{"formula": "Fe (α, for N)", "source": "lab-measured", "diffusion prefactor D0 [cm²/s]": 0.005}
{"formula": "U0.902Zr0.098 (for U, 1073 to 1313 K)", "source": "lab-measured", "diffusion prefactor D0 [cm²/s]": 0.00013}
{"formula": "Zn (hexagonal, for Zn, in the basal plane, 513 to 691 K)", "source": "lab-measured", "diffusion prefactor D0 [cm²/s]": 0.18}
{"formula": "UO2 (polycrystal, for Pm, 1393 to 1683 K)", "source": "lab-measured", "diffusion prefactor D0 [cm²/s]": 3.5e-06}
{"formula": "CdTe (for Se, 973 to 1273 K)", "source": "lab-measured", "diffusion prefactor D0 [cm²/s]": 0.00017}
{"formula": "Si (for B)", "source": "lab-measured", "diffusion prefactor D0 [cm²/s]": 0.8}
{"formula": "SiC (for B, 2123 to 2523 K)", "source": "lab-measured", "diffusion prefactor D0 [cm²/s]": 16}
{"formula": "Al0.9673Cu0.0123Zn0.0204 (polycrystal, for Zn, 714 to 872 K)", "source": "lab-measured", "diffusion prefactor D0 [cm²/s]": 0.17}
{"formula": "AgAl11O17 (β-Al2O3, for Ag, in the basal plane, 473 to 673 K)", "source": "lab-measured", "diffusion prefactor D0 [cm²/s]": 0.00016}
{"formula": "Be (combined ion backscattering and 64Cu tracer data, for Cu, along a, 693 to 1273 K)", "source": "lab-measured", "diffusion prefactor D0 [cm²/s]": 0.42}
{"formula": "Ag0.542Mg0.458 (Pm-3m, B2, for Ag, 773 to 973 K)", "source": "lab-measured", "diffusion prefactor D0 [cm²/s]": 1.5}
{"formula": "Fe (α, for H, 373 to 873 K)", "source": "lab-measured", "diffusion prefactor D0 [cm²/s]": 0.0023}
{"formula": "Cu (for Fe, 993 to 1333 K)", "source": "lab-measured", "diffusion prefactor D0 [cm²/s]": 1}
{"formula": "Si (doubly-negative-vacancy component, scales with (n/ni)^2, for P)", "source": "lab-measured", "diffusion prefactor D0 [cm²/s]": 44}
{"formula": "Cu (chemical diffusion, dilute solute, for H, 703 to 923 K)", "source": "lab-measured", "diffusion prefactor D0 [cm²/s]": 0.011}
{"formula": "Ti (β, for H)", "source": "lab-measured", "diffusion prefactor D0 [cm²/s]": 0.0019}
{"formula": "Fe (α, for Fe)", "source": "lab-measured", "diffusion prefactor D0 [cm²/s]": 2}
{"formula": "Fe (Fm-3m, γ (fcc), dilute, for S, 1473 to 1623 K)", "source": "lab-measured", "diffusion prefactor D0 [cm²/s]": 2.4}
{"formula": "Ag0.5152Mg0.4848 (polycrystal, for Ag, 773 to 973 K)", "source": "lab-measured", "diffusion prefactor D0 [cm²/s]": 0.37}
{"formula": "W (for Mo, 1909 to 2658 K)", "source": "lab-measured", "diffusion prefactor D0 [cm²/s]": 1.4}
{"formula": "Fe3O4 (magnetite, 4He, domain radius 250 um, for He)", "source": "lab-measured", "diffusion prefactor D0 [cm²/s]": 4110}
{"formula": "Mo (self-diffusion, for Mo)", "source": "lab-measured", "diffusion prefactor D0 [cm²/s]": 0.5}
{"formula": "Co (polycrystal, for Pt, 1354 to 1481 K)", "source": "lab-measured", "diffusion prefactor D0 [cm²/s]": 0.65}
{"formula": "Cr (Im-3m, bcc, for N)", "source": "lab-measured", "diffusion prefactor D0 [cm²/s]": 0.0003}